Laboratory data

[measured] Sn (3d3/2, for Sn): core-level binding energy = 493.1 eV
[measured] Pt (4f7/2, for Pt): core-level binding energy = 71.1 eV
[measured] Tb2O3 (5p, for Tb): core-level binding energy = 26 eV
[measured] Na2MoO4 (3d5/2, for Mo): core-level binding energy = 232.1 eV
[measured] MoO2 (3d5/2, for Mo): core-level binding energy = 229.8 eV
[measured] Mo (4p, for Mo): core-level binding energy = 35 eV
[measured] Ga (Ga 3d, for Ga): core-level binding energy = 18.2 eV
[measured] FeSO4 (2p, for S): core-level binding energy = 168.8 eV
[measured] Fe2O3 (Fe 2p3/2, for Fe): core-level binding energy = 711.2 eV
[measured] KI (4d5/2, for I): core-level binding energy = 49.6 eV
[measured] Bi2MoO6 (powder, orthorhombic, 1s, Bi-O component, oxygen-deficient sample, C 1s at 284.8 eV, for O): core-level binding energy = 529.92 eV
[measured] CuCo2S4 (carrollite, 2p3/2, untreated surface, for Co): core-level binding energy = 778 eV